ZrO2 (stabilised) by measurement -> melting point 2715 °C
Nb3Ge2 (incongruent) by measurement -> melting point 2040 °C
YSi (congruent or incongruent, disputed) by measurement -> melting point 1835 °C
NbF5 (monoclinic) by measurement -> melting point 72 °C